Li | measured | cohesive energy 1.7 eV per atom
SiO2 (from heats of formation and atomization) | measured | cohesive energy 6.25 eV per atom
Pt (standard enthalpy of sublimation) | measured | cohesive energy 5.841 eV per atom
V | measured | cohesive energy 5.3 eV per atom
AlP (atomisation enthalpy) | measured | cohesive energy 4.21 eV per atom
Se (sublimation energy) | measured | cohesive energy 2.35 eV per atom
Mo (heat of vaporisation to atoms) | measured | cohesive energy 6.82 eV per atom
Ni (heat of atomization) | measured | cohesive energy 4.4 eV per atom
I (heat of atomisation) | measured | cohesive energy 1.1073 eV per atom
Cr (heat of vaporization at room temperature, 298 K) | measured | cohesive energy 4.24 eV per atom
Si (sublimation energy per atom) | measured | cohesive energy 4.9 eV per atom
Hg (solid, 0 K) | measured | cohesive energy 0.66464 eV per atom
As2Se3 | measured | cohesive energy 2.93 eV per atom
KAlSi2O6 (leucite, atomization enthalpy at 298 K, 298 K) | measured | cohesive energy 5.7718 eV per atom
Ga (heat of sublimation at 298 K, 298 K) | measured | cohesive energy 2.82 eV per atom
Nb (heat of vaporization at room temperature, 298 K) | measured | cohesive energy 7.59 eV per atom
TiC (Fm-3m, NaCl type) | measured | cohesive energy 7.15 eV per atom
PdBr2 | measured | cohesive energy 2.47 eV per atom
ZrN (Fm-3m, NaCl type) | measured | cohesive energy 7.48 eV per atom
Cr2N (hexagonal, atomization enthalpy at 298 K, 298 K) | measured | cohesive energy 4.78 eV per atom
KCl (Fm-3m, NaCl structure) | measured | cohesive energy 3.23 eV per atom
Ag (Fm-3m, fcc) | measured | cohesive energy 2.85 eV per atom
Tc (standard sublimation enthalpy) | measured | cohesive energy 6.6 eV per atom
Cr (sublimation energy at 0 K, 0 K) | measured | cohesive energy 3.88 eV per atom